Measured properties

Experiments find that SiO2 (β-quartz, high-temperature phase) has an elastic constant C11 of 117 GPa.

Experiments find that RbI (240 K) has an elastic constant C11 of 27 GPa.

Experiment gives SiO2 (amorphous, vitreous silica, GE151 vitreous silica) an elastic constant C11 of 77 GPa.

Experiment gives Li2B4O7 (constant electric field) an elastic constant C11 of 135 GPa.

Experiment gives Fe (low reliability, 300 K) an elastic constant C11 of 233 GPa.

Experiment gives U (α, 293 K) an elastic constant C11 of 215 GPa.

Experiment gives Si (Fd-3m, diamond) an elastic constant C11 of 165 GPa.

Experiment gives Mg3Al2Si3O12 (Ia-3d, pyrope, garnet, 298 K) an elastic constant C11 of 296 GPa.

Experiments find that CaF2 has an elastic constant C11 of 174 GPa.

Experiments find that ZnS (cubic, 193 K) has an elastic constant C11 of 105 GPa.

Experiment gives TiO2 (tetragonal) an elastic constant C11 of 266 GPa.

Experiments find that GaAs (constant electric field) has an elastic constant C11 of 119 GPa.